{"formula": "TiC (cubic, 298 K)", "source": "measured", "elastic constant C12 [GPa]": 113}
{"formula": "C (diamond, adiabatic, 298 K)", "source": "measured", "elastic constant C12 [GPa]": 125}
{"formula": "GaAs (cubic)", "source": "measured", "elastic constant C12 [GPa]": 55}
{"formula": "Cr (Im-3m, bcc, adiabatic, 77 K)", "source": "measured", "elastic constant C12 [GPa]": 90}
{"formula": "KAl3Si3O10(OH)2 (muscovite, 298 K)", "source": "measured", "elastic constant C12 [GPa]": 48.3}
{"formula": "RbIn(SO4)2(H2O)12 (alum)", "source": "measured", "elastic constant C12 [GPa]": 9.54}
{"formula": "TlBr (298 K)", "source": "measured", "elastic constant C12 [GPa]": 14.58}
{"formula": "LiIO3 (hexagonal, constant electric field, 298 K)", "source": "measured", "elastic constant C12 [GPa]": 31.84}
{"formula": "(Fe0.36Mg0.61Ca0.02)3Al2Si3O12 (garnet)", "source": "measured", "elastic constant C12 [GPa]": 106.2}
{"formula": "CaCO3 (R-3c, calcite, 298 K)", "source": "measured", "elastic constant C12 [GPa]": 55.41}
{"formula": "SrF2 (cubic, 300 K)", "source": "measured", "elastic constant C12 [GPa]": 43.05}
{"formula": "Ag (Fm-3m, fcc)", "source": "measured", "elastic constant C12 [GPa]": 92}
{"formula": "Ge (high purity, 293 K)", "source": "measured", "elastic constant C12 [GPa]": 48.26}
{"formula": "CsCl (Pm-3m, CsCl type, 298 K)", "source": "measured", "elastic constant C12 [GPa]": 9}
{"formula": "Tb (P63/mmc, α, close-packed hexagonal, 300 K)", "source": "measured", "elastic constant C12 [GPa]": 24.98}
{"formula": "Te (trigonal, 293 K)", "source": "measured", "elastic constant C12 [GPa]": 9}
{"formula": "GaAs (cubic, 298 K)", "source": "measured", "elastic constant C12 [GPa]": 53.72}
{"formula": "AgI (β (hexagonal), constant electric field, 298 K)", "source": "measured", "elastic constant C12 [GPa]": 21.3}
{"formula": "(ZrO2)0.92(Y2O3)0.08 (cubic, doped with 8% Y2O3, taken as mol%)", "source": "measured", "elastic constant C12 [GPa]": 91}
{"formula": "BaO (Fm-3m, rock salt, 298 K)", "source": "measured", "elastic constant C12 [GPa]": 50.03}
{"formula": "Mg (hexagonal, adiabatic, 298 K)", "source": "measured", "elastic constant C12 [GPa]": 25.7}
{"formula": "Cu3Au (adiabatic, 298 K)", "source": "measured", "elastic constant C12 [GPa]": 138.3}
{"formula": "HgTe", "source": "measured", "elastic constant C12 [GPa]": 40.8}
{"formula": "CsAl(SO4)2(H2O)12 (298 K)", "source": "measured", "elastic constant C12 [GPa]": 15.39}
{"formula": "MgAl7O11.5 (Fd-3m, spinel, 298 K)", "source": "measured", "elastic constant C12 [GPa]": 153.7}
{"formula": "Ge (298 K)", "source": "measured", "elastic constant C12 [GPa]": 48.23}
{"formula": "KAlSi3O8 (microcline, 298 K)", "source": "measured", "elastic constant C12 [GPa]": 45}
{"formula": "KH2PO4 (tetragonal, 293 K)", "source": "measured", "elastic constant C12 [GPa]": -4.9}
{"formula": "K (Im-3m, bcc, adiabatic, 295 K)", "source": "measured", "elastic constant C12 [GPa]": 3.15}
{"formula": "Pb (298 K)", "source": "measured", "elastic constant C12 [GPa]": 41.4}
{"formula": "Co (298 K)", "source": "measured", "elastic constant C12 [GPa]": 165}
{"formula": "Na2Al2Si3O10(H2O)2 (natrolite)", "source": "measured", "elastic constant C12 [GPa]": 26.1}